composition	melting point (measured) [°C]
PuCl3	750
TiO2 (rutile)	1825
Pt	1800
TiC0.786 (congruent, at 44 at.% C)	3067
NiS2	1007
Te2F8O2	28
CoGa (incongruent)	1210
Bi2O3 (monoclinic)	817
MgF2 (P42/mnm, rutile)	1261
N2 (solid, at 93.9 torr)	-210
SiBr2ClF	-99.2
MgNi2	1145
KHF2 (cubic)	238.7
Cs2MgF4	740
Mo8Ga40In (R-3, rhombohedral, V8Ga41 type, approximate; monoclinic phase found after cooling)	833
Cu2CdSnSe4 (tetragonal, incongruent)	780
Dy2O3 (Ia-3, cubic Tl2O3 type)	2340
Ru (P63/mmc, hcp)	2300
HoB6 (cubic, CsCl type)	2180
LaCl3	848
MnO	1750
NSF3	-72.6
Pm (hexagonal)	1042
ThS2	1925